Measured properties

composition	resistivity (measured) [μΩ cm]
Ca (Fm-3m, fcc)	3.7
PdSi (film, electron-beam reacted thin film, about 2730 A, trace of Pd2Si)	20.2
Sn (film, electrodeposited)	11
Au (Fm-3m, fcc, 293 K)	2.4
Pt0.68Rh0.32 (1273 K)	32
SN (polymeric (SN)x, dc conductivity along chains, lowered by chain imperfections, along b, 77 K)	15.385
Fe (gamma, 1383 K)	119
Ni0.76Al0.24 (Pm-3m, L1_2, smoothed values, 800 K)	76.52
Pb (Fm-3m, fcc)	21.7
Cu0.99Ti0.01 (1 at.% impurity dissolved in Cu)	17.5
Fe (293 K)	9.71
Cu0.7561Au0.2439 (293 K)	11.2
Al (approximate value)	2.7
Tb (293 K)	114.2
PbSr2CuO5 (film, Pb-1201, excess oxygen doped, c-axis oriented epitaxial film, 300 K)	480
W0.951Re0.049 (powder-metallurgy alloy, composition converted from 5 wt% Re, 1200 K)	37
Pd (90 K)	2.147
Ag (373 K)	2.13
Pt0.442Rh0.558 (293 K)	17.5
WC (δ-WC, hexagonal)	20
Yb (Fm-3m, fcc)	29.4
C (polycrystal, graphite, pyrolytic graphite, as deposited below 2500 C, in the basal plane)	479
Cu (electrical conductivity of pure copper)	1.64
Hf (conductivity, 298 K)	32.6
Ni0.774Fe0.184Cr0.042 (nominal composition)	65
Pt (99.99% purity, 293 K)	10.6
Cd (in the basal plane, 273 K)	6.36
Cu (soft, English standard copper, 288 K)	1.68
Au0.911Pd0.089 (polycrystal, 293 K)	5.35
Cu0.946Ni0.054 (alloy, composition converted from wt%, 400 K)	8.62
WSi2 (bulk)	12.5
Fe (polycrystal, electrolytic iron powder, about 99% pure, cold-rolled strip annealed at 700 C)	10.5